Table 8. Forbidden gap of some solids
Material	$E_g$ (eV)
FeNb₄Se₈	0
SrNbO₂N	1.8